Values from experiment

CsCoCl3 (in the basal plane) by measurement -> Curie-Weiss temperature -176 K
MnNb2O6 (ceramic, columbite, pressed body, fit 90-298 K) by measurement -> Curie-Weiss temperature -8 K
Ho0.4Gd0.6Al2 by measurement -> Curie-Weiss temperature 114 K
MnS (γ) by measurement -> Curie-Weiss temperature -932 K
NiSO4 by measurement -> Curie-Weiss temperature -82 K
Fe2O3 (amorphous, film, sample with Néel temperature 48-62 K) by measurement -> Curie-Weiss temperature -90 K
Li0.11Mn0.89Se (from data above room temperature) by measurement -> Curie-Weiss temperature 50 K
LiTiCrO4 (spinel) by measurement -> Curie-Weiss temperature -81 K
DyNiGe2 (Cmcm, CeNiSi2 type) by measurement -> Curie-Weiss temperature -12 K
Ni0.95S (P63/mmc, powder, NiAs type, dilute Fe impurities (0.1-2%) substituted for Ni, excess susceptibility, fit 4.2-70 K, for Fe) by measurement -> Curie-Weiss temperature -6 K
Gd (α, fit over 363-634 K) by measurement -> Curie-Weiss temperature 302 K
TbCu2Si2 by measurement -> Curie-Weiss temperature -12 K
Eu0.85Gd0.15Se (polycrystal) by measurement -> Curie-Weiss temperature 46 K
CeAu2Si2 (I4/mmm, polycrystal, ThCr2Si2 type, 100 to 300 K) by measurement -> Curie-Weiss temperature -12 K
Fe0.5409Co0.4591Cl2 (along c) by measurement -> Curie-Weiss temperature 13.31 K
CeMnSi2 (Cmcm, TbFeSi2 type) by measurement -> Curie-Weiss temperature 420 K
Ce2Mg3(NO3)12(H2O)24 (from millikelvin susceptibility) by measurement -> Curie-Weiss temperature -0.00027 K
TbCu4Ag (F-43m, polycrystal, AuBe5 type) by measurement -> Curie-Weiss temperature 9.5 K
CuClLaNb2O7 (Pbam) by measurement -> Curie-Weiss temperature -9.6 K
Er (P63/mmc, hcp) by measurement -> Curie-Weiss temperature 41.6 K
Ti9Fe2Ru18B8 (fit above 350 K) by measurement -> Curie-Weiss temperature 290 K
MnTiO3 by measurement -> Curie-Weiss temperature -219 K
CeC2 by measurement -> Curie-Weiss temperature -61 K
Na5Co3F14 (chiolite type) by measurement -> Curie-Weiss temperature -110 K